- SiC (ceramic, hot-pressed, typical value): density (experimental) 3.21 g/cm³
- Hg4InAs2.5Br3.5 (hexagonal, X-ray density): density (experimental) 7.067 g/cm³
- Cr2S3 (rhombohedral, theoretical density): density (experimental) 3.92 g/cm³
- K2Ca4Al8(PO4)8(OH)10(H2O)9 (englishite, given as specific gravity): density (experimental) 2.65 g/cm³
- U (theoretical density): density (experimental) 19.07 g/cm³
- Ca0.7Sm0.3TiO3 (Pnma, ceramic, orthorhombic perovskite, X-ray density, 298 K): density (experimental) 4.991 g/cm³
- Sn (α, 293 K): density (experimental) 5.76 g/cm³
- Ir (fcc, 293 K): density (experimental) 22.61 g/cm³
- P (crystallised): density (experimental) 2.34 g/cm³
- AgI (iodargyrite, hexagonal, specific gravity of mineral): density (experimental) 5.69 g/cm³
- TiAl (given as specific gravity): density (experimental) 3.8 g/cm³
- Ca6Al2(SO4)3(OH)12(H2O)26 (ettringite, given as specific gravity): density (experimental) 1.77 g/cm³
- HF (solid, 176 K): density (experimental) 1.66 g/cm³
- BeAl2O4 (chrysoberyl, natural gem, 298 K): density (experimental) 3.73 g/cm³
- LiFe(PO4)(OH) (tavorite): density (experimental) 3.3 g/cm³
- MgAl2(SO4)4(H2O)22 (pickeringite): density (experimental) 1.85 g/cm³
- Al (polycrystal, 99.992% Al sheet, H111 temper): density (experimental) 2.7 g/cm³
- Pb(AsO3)2 (hexagonal, 288 K): density (experimental) 6.42 g/cm³
- Rb6HgSe4 (hexagonal, X-ray density): density (experimental) 4.192 g/cm³
- Mn3O4 (hausmannite): density (experimental) 4.7 g/cm³
- Dy2O2S: density (experimental) 7.88 g/cm³
- Ta (298 K): density (experimental) 16.4 g/cm³
- Bi4(SiO4)3 (I-43d, eulytite, X-ray density): density (experimental) 6.76 g/cm³
- Ca3(AsO4)2(H2O)9 (machatschkiite): density (experimental) 2.5 g/cm³